Experimental results

Experiments find that AlN (298 K) has a piezoelectric coefficient d31 of -2 pC/N.
Experiment gives BaTiO3 (tetragonal, 298 K) a piezoelectric coefficient d31 of -34.5 pC/N.
Experiment gives LiGaO2 (orthorhombic, class 2mm) a piezoelectric coefficient d31 of -2.8 pC/N.
Experiment gives AlN a piezoelectric coefficient d31 of -2.78 pC/N.
Experiments find that BaTiO3 (P4mm, tetragonal) has a piezoelectric coefficient d31 of -35 pC/N.
Experiments find that BaTiO3 (tetragonal, single-domain, along c) has a piezoelectric coefficient d31 of -33.4 pC/N.
Experiments find that BeO (bromellite) has a piezoelectric coefficient d31 of -0.12 pC/N.
Experiment gives CdSe (hexagonal) a piezoelectric coefficient d31 of -3.9 pC/N.